formula & method & defect level below the conduction band [eV] \\
\hline
Si (single acceptor, n-type, for substitutional Co-H2 complex) & experiment & 0.29 \\
CdTe (deep acceptor, Cd site, for Ni) & experiment & 0.92 \\
AlN (donor, two-electron DX state, approximate, for Si) & experiment & 0.14 \\
SiC (4H, EH7 center, donor, charge transition (0/+), for C vacancy) & experiment & 1.55 \\
Ge (double acceptor -/2-, substitutional, apparent activation energy, for Ti) & experiment & 0.228 \\
Si (phosphorus-doped, for oxygen-vacancy pair (A-center)) & experiment & 0.18 \\
GaAs (donor, As site, approximate, for Se) & experiment & 0.006 \\
Si (acceptor, planar part-of-hexagonal-ring (PHR) configuration, for trivacancy) & experiment & 0.34 \\
Si (interstitial, for Mn) & experiment & 0.42 \\
Si (acceptor, 0/- transition, for vacancy) & experiment & 0.09 \\
SiC (P63mc, 4H, donor, for N) & experiment & 0.124 \\
Si (acceptor, formed by chemical etching, for cobalt-hydrogen complex) & experiment & 0.21 \\
Ge (electron trap, activation energy, for substitutional Fe-H complex) & experiment & 0.287 \\
Si (acceptor, neutral/negative transition, off-centre substitutional O, for interstitial oxygen-vacancy pair) & experiment & 0.17 \\
GaN (n-type m-plane, attributed to C, for C) & experiment & 3.31 \\
Si (for vacancy-oxygen complex (A-centre)) & experiment & 0.17 \\